[measured] GaN (atomization energy per formula unit): cohesive energy = 205.6 kcal/mol
[measured] GeO2 (atomization energy per formula unit): cohesive energy = 340.9 kcal/mol
[measured] CdBr2 (total bonding energy per mole of formula units): cohesive energy = 155 kcal/mol
[measured] V (enthalpy of atomisation): cohesive energy = 123 kcal/mol
[measured] Sb (standard enthalpy of atomization at 298 K, 298 K): cohesive energy = 60.8 kcal/mol
[measured] Mg (298 K): cohesive energy = 36 kcal/mol
[measured] Te (atomisation enthalpy at 300 K, 300 K): cohesive energy = 46 kcal/mol
[measured] PbS (Fm-3m, NaCl type): cohesive energy = 135.9 kcal/mol
[measured] BeO: cohesive energy = 281 kcal/mol
[measured] P (at 298.15 K or the melting point, whichever is lower): cohesive energy = 79.2 kcal/mol
[measured] KF (298 K): cohesive energy = 186.1 kcal/mol
[measured] In (heat of sublimation to atoms at 25 C, 298 K): cohesive energy = 59.1 kcal/mol
[measured] Zr (α, hexagonal, enthalpy of formation of gaseous atoms at 0 K, 0 K): cohesive energy = 145.19 kcal/mol
[measured] Au (internal heat of sublimation, 298 K): cohesive energy = 89.9 kcal/mol
[measured] Al (heat of atomization, 300 K): cohesive energy = 77.5 kcal/mol
[measured] As (enthalpy of formation of gaseous atoms): cohesive energy = 69 kcal/mol
[measured] Xe (Fm-3m, fcc): cohesive energy = 3.83 kcal/mol
[measured] Ca (enthalpy of atomisation at 298 K, 298 K): cohesive energy = 42.81 kcal/mol
[measured] Rb (heat of sublimation, 298 K): cohesive energy = 20.5 kcal/mol
[measured] Ag: cohesive energy = 68.3 kcal/mol
[measured] Li (enthalpy of atomisation at 298 K, 298.15 K): cohesive energy = 38.41 kcal/mol
[measured] Dy (heat of formation of gaseous atoms): cohesive energy = 71 kcal/mol
[measured] La (sublimation enthalpy at 298 K, 298 K): cohesive energy = 102 kcal/mol
[measured] Rb (heat of sublimation, 298 K): cohesive energy = 19.9 kcal/mol
[measured] Fe (heat of vaporization to atoms): cohesive energy = 96.7 kcal/mol
[measured] Ti (heat of sublimation, 298 K): cohesive energy = 112 kcal/mol
[measured] Gd (enthalpy of formation of gaseous atoms at 298 K, 298 K): cohesive energy = 95 kcal/mol
[measured] Ba (heat of atomization at 25 C, 298 K): cohesive energy = 41.74 kcal/mol
[measured] Sn (enthalpy of atomization at 298 K, 298 K): cohesive energy = 72.2 kcal/mol
[measured] Cd (heat of sublimation, approximate): cohesive energy = 27 kcal/mol
[measured] Cr (sublimation enthalpy to monatomic gas at 298 K, 298 K): cohesive energy = 95 kcal/mol
[measured] Rb (heat of sublimation): cohesive energy = 18.9 kcal/mol